UAu2In has no band gap: it is a metal. For AuPb3, the band gap is zero.